Reported measurements

- CsCoCl3(H2O)2 (Pcca, for Co): ordered moment (lab-measured) 2.5 μB
- YBa2Cu3O6 (for Cu): ordered moment (lab-measured) 0.66 μB
- Dy3Al5O12 (Ia-3d, garnet, for Dy): ordered moment (lab-measured) 9.5 μB
- Fe3Al (higher-moment Fe site, for Fe): ordered moment (lab-measured) 2.14 μB
- Ca0.85Sr0.15CuO2 (tetragonal, average per Cu, well below Neel temperature, for Cu): ordered moment (lab-measured) 0.51 μB
- CeRhIn5 (incommensurate helix, moments in a-b plane, for Ce): ordered moment (lab-measured) 0.8 μB
- Mn2GeS4 (Pnma, orthorhombic, for Mn, 4.2 K): ordered moment (lab-measured) 4.7 μB
- Ho(Co0.4Ni0.6)2B2C (spiral structure, for Ho, 1.5 K): ordered moment (lab-measured) 5.3 μB
- YBa2Cu3O6 (Cu(2) site, low temperature, oxygen content 6.0 to 6.2, for Cu): ordered moment (lab-measured) 0.64 μB
- Y2Fe14B (8j2 site, for Fe, 4.2 K): ordered moment (lab-measured) 2.4 μB
- FePd (P4/mmm, CuAuI type, for Fe): ordered moment (lab-measured) 2.85 μB
- U2N2P (P-3m1, for U, 4.2 K): ordered moment (lab-measured) 1.7 μB
- Mn2Sb (Mn(I) site, for Mn, 298 K): ordered moment (lab-measured) 1.8 μB
- PrCrO3 (orthorhombic perovskite, for Pr): ordered moment (lab-measured) 0.5 μB
- Ni2MnGa (Fm-3m, L2_1, extrapolated to 0 K by fit, for Mn): ordered moment (lab-measured) 2.74 μB
- V2O3 (monoclinic, zero-temperature moment, about 71 deg to hexagonal c-axis, for V, 0 K): ordered moment (lab-measured) 1.2 μB
- Sr2IrO4 (I41/a, component along a of canted moment, not the total, for Ir, along a): ordered moment (lab-measured) 0.202 μB
- Co2SiO4 (Pnma, olivine, Co1 site (0,0,0), total moment, for Co, 2.5 K): ordered moment (lab-measured) 3.86 μB
- LiCu2O2 (in-plane amplitude of elliptical helix, below TN2, for Cu, in the basal plane): ordered moment (lab-measured) 0.45 μB
- YBa2Cu3O6 (Cu(2) site, low temperature, for Cu): ordered moment (lab-measured) 0.64 μB
- Fe2.875Cr0.125Al0.5Si0.5 (Fm-3m, powder, DO3, Fe on (A,C) sites, nominal composition, for Fe, 298 K): ordered moment (lab-measured) 1.49 μB
- Ru2FeSi (Heusler, L21/B2, for Fe, 4.2 K): ordered moment (lab-measured) 3.7 μB
- NpFeGa5 (P4/mmm, HoCoGa5 type, for Np, in the basal plane): ordered moment (lab-measured) 0.86 μB
- LaVO3 (for V, 4.2 K): ordered moment (lab-measured) 1.31 μB
- Mn (α, site III, for Mn): ordered moment (lab-measured) 0.6 μB
- TbSb (for Tb, 0 K): ordered moment (lab-measured) 7.83 μB
- Cr (Im-3m, bcc, spin-density-wave state, for Cr): ordered moment (lab-measured) 0.62 μB
- FeBO3 (R-3c, for Fe, 77 K): ordered moment (lab-measured) 4.7 μB
- Y3Co11B4 (Co 6i site, for Co, 2 K): ordered moment (lab-measured) 0.7 μB
- Ce(Fe0.8Co0.2)2 (polycrystal, in 1.9 T, assuming 6.66 3d electrons, dipole term neglected, for Fe, 100 K): ordered moment (lab-measured) 1.13 μB
- RbVCl3 (extrapolated to 0 K, for V): ordered moment (lab-measured) 2.3 μB
- HoCo3B2 (for Ho, 4.5 K): ordered moment (lab-measured) 5.08 μB